Laboratory data

composition & method & static permittivity \\
\hline
GaN (0.1-4 THz, free-carrier part removed by Drude fit, in the basal plane) & experiment & 9.4 \\
Ba2.9775MgTa2O9 (ceramic, microwave frequency) & experiment & 25 \\
PbTe (Fm-3m, cubic, 77 K) & experiment & 1000 \\
BaTiO3 (ceramic, poled, clamped (constant strain), along poling axis, 300 K) & experiment & 1260 \\
SiO & experiment & 4.9 \\
Cd3As2 (I41cd, α, tetragonal) & experiment & 42 \\
TiO2 (P42/mnm, ceramic, rutile, approximate, microwave, about 4 GHz) & experiment & 100 \\
MgO (ceramic, at 1 MHz, 298 K) & experiment & 8.2 \\
BaGa2Ge2O8 (ceramic, microwave frequency) & experiment & 7 \\
AgF & experiment & 10.6 \\
Ba4Nd8.3333DyTi18O54 (ceramic, at microwave frequency) & experiment & 78.6 \\
K0.5Na0.5NbO3 (ceramic, spark plasma sintered, about 99% dense) & experiment & 559 \\